composition & method & unit cell \\
\hline
ErAl (polycrystal, DyAl type) & experiment & a = 5.801 Å, b = 11.272 Å, c = 5.57 Å \\
NH4SCN & experiment & a = 13 Å, b = 7.2 Å, c = 4.3 Å \\
Mn3Rh (Pm-3m, γ', ordered Cu3Au type) & experiment & a = 3.812 Å \\
KCeGeSe4 (monoclinic) & experiment & a = 6.852 Å, b = 7.024 Å, c = 9.016 Å \\
La2(WO4)3 (monoclinic) & experiment & a = 11.65 Å, b = 11.83 Å, c = 7.89 Å \\
TiB2 (hexagonal) & experiment & a = 3.03 Å \\
TaCo2 (Fd-3m, MgCu2 type (C15)) & experiment & a = 6.759 Å \\
SnS2 (P63mc, C27 polytype) & experiment & c = 11.802 Å \\
Hg2Mg2F6S (Fd-3m, pyrochlore) & experiment & a = 10.697 Å \\
NaAlP2O7 (monoclinic) & experiment & a = 7.198 Å, b = 7.696 Å, c = 9.312 Å \\
Sr1.85Eu0.15FeMoO6 (Fm-3m, cubic double perovskite, 21.20% Fe/Mo antisite defects) & experiment & a = 7.883 Å \\
SrMnF6 (powder, hexagonal) & experiment & a = 7.02 Å, c = 6.78 Å \\
Ba(UO2)2(PO4)2(H2O)8 (P42/n, meta-uranocircite) & experiment & a = 6.953 Å, c = 17.634 Å \\
LuFe4B (P6/mmm, CeCo4B type, 298 K) & experiment & c = 6.933 Å \\
PtZn2 (ζ, related to AlB2 type, at 64.7 at.% Zn, probably hexagonal) & experiment & c = 2.744 Å \\
TlBa2Ca2Cu3O9 (tetragonal Tl-1223) & experiment & a = 3.85 Å, c = 15.87 Å \\
NaSbF3NO3(H2O) (orthorhombic) & experiment & a = 18.18 Å, b = 11.505 Å, c = 5.66 Å \\
SiO2 (α-quartz, natural quartz from fault breccia, residually strained) & experiment & a = 4.901 Å, c = 5.392 Å \\
CdSe (F-43m, zincblende) & experiment & a = 6.1 Å \\
UO3 (triclinic) & experiment & a = 4.002 Å, b = 3.841 Å, c = 4.165 Å \\
Rb1.5K1.5C60 (fcc) & experiment & a = 14.341 Å \\
MgB2 & experiment & a = 3.083 Å, c = 3.521 Å \\
CoF3 (R-3c, VF3 type) & experiment & a = 5.035 Å, c = 13.22 Å \\
Mg1.56Fe0.39Ca0.05Si2O6 (orthopyroxene) & experiment & a = 18.258 Å, b = 8.84 Å, c = 5.192 Å \\
Ba6In2Ge2Te15 (monoclinic) & experiment & a = 9.62 Å, b = 13.422 Å, c = 27.584 Å \\
CrIr3 (Pm-3m, α', ordered Cu3Au type) & experiment & a = 3.801 Å \\
Ag3.57Ba6Sn4.11Se6.47S9.53 (cubic) & experiment & a = 14.96 Å \\
CuPb(SO4)(OH)2 (linarite) & experiment & c = 4.69 Å \\
CdGa2Te4 (disordered zincblende, phase of T > 590 K) & experiment & a = 6.09 Å \\
AgInGeSe4 (tetragonal) & experiment & a = 5.759 Å, c = 10.81 Å \\
Sr(NO3)2 & experiment & a = 7.826 Å \\
CaTeO3 (orthorhombic) & experiment & a = 13.365 Å, b = 6.533 Å, c = 8.19 Å \\